Measured properties

## NaCl (for Na, 873 to 993 K)
Experimental results
diffusion prefactor D0: 29 cm²/s

## Fe (self-diffusion, for Fe, 1033 to 1184 K)
Experimental results
diffusion prefactor D0: 6.91 cm²/s

## Si (intrinsic doping conditions, single Arrhenius fit, for As)
Experimental results
diffusion prefactor D0: 9.17 cm²/s

## Al (for Zn, 678 to 927 K)
Experimental results
diffusion prefactor D0: 1.1 cm²/s

## SiO2 (amorphous, Type II vitreous silica, for Na, 523 to 873 K)
Experimental results
diffusion prefactor D0: 1.3 cm²/s

## Fe (γ, for S, 1208 to 1298 K)
Experimental results
diffusion prefactor D0: 0.5 cm²/s

## ZnCr2O4 (spinel, for Cr)
Experimental results
diffusion prefactor D0: 9 cm²/s

## LaNi5H6 (for H)
Experimental results
diffusion prefactor D0: 8.8e-05 cm²/s

## Zr (polycrystal, chemical diffusion, 0-4 at.% Ti, for Ti, 1700 to 1953 K)
Experimental results
diffusion prefactor D0: 2.69 cm²/s

## Cu (for Fe)
Experimental results
diffusion prefactor D0: 1.4 cm²/s

## Ti (beta, second of two exponential terms, for Nb, 1273 to 1923 K)
Experimental results
diffusion prefactor D0: 20 cm²/s

## Ca0.16Zr0.84O1.84 (for Zr)
Experimental results
diffusion prefactor D0: 1.97 cm²/s

## SiO2 (amorphous, second of two entries, for Au)
Experimental results
diffusion prefactor D0: 1.52e-07 cm²/s

## Cu0.945Al0.055 (polycrystal, for Cu, 1073 to 1313 K)
Experimental results
diffusion prefactor D0: 0.3 cm²/s

## Ag0.953In0.047 (for In)
Experimental results
diffusion prefactor D0: 0.453 cm²/s

## InP (for Au, 873 to 1173 K)
Experimental results
diffusion prefactor D0: 0.000137 cm²/s